Measured properties

## NdBa2Cu3O6.86
Lab-measured results
magnetic order: antiferromagnetic